Experimental results

## MnCl2 (R-3m, 298 K)
Measured results
heat capacity: 72.86 J/(mol K)

## Mn (γ, 298 K)
Measured results
heat capacity: 27.57 J/(mol K)

## Na3AlF6 (P21/c, cryolite, 298 K)
Measured results
heat capacity: 215.7 J/(mol K)

## Ge (Fd-3m, diamond, 300 K)
Measured results
heat capacity: 23.2 J/(mol K)

## FeWO4 (P2/c, ferberite, 298.15 K)
Measured results
heat capacity: 114.7 J/(mol K)

## CaB4O7 (298 K)
Measured results
heat capacity: 157.9 J/(mol K)

## Sr (298 K)
Measured results
heat capacity: 26.79 J/(mol K)

## UN (293 K)
Measured results
heat capacity: 45.4 J/(mol K)

## Al6Si2O13 (mullite, 298 K)
Measured results
heat capacity: 332 J/(mol K)

## Zn (mean over range, 293 to 373 K)
Measured results
heat capacity: 25.5 J/(mol K)

## Se (amorphous, 291 to 311 K)
Measured results
heat capacity: 31.4 J/(mol K)

## Cu (thermocouple wire, >99.5% Cu, 293 K)
Measured results
heat capacity: 24.1 J/(mol K)

## Mn (mean over 0-100 C, 273 to 373 K)
Measured results
heat capacity: 26.4 J/(mol K)

## Cr2(SO4)3(H2O)5 (323 K)
Measured results
heat capacity: 403 J/(mol K)

## RuSe2 (Pa-3, pyrite type, 298 K)
Measured results
heat capacity: 72.2 J/(mol K)

## NaF (298 K)
Measured results
heat capacity: 46.8 J/(mol K)